Experimental results

formula, source, Poisson's ratio
"Fe (annealed, 298 K)", measured, 0.27
"Al2O3 (ceramic, hot pressed)", measured, 0.27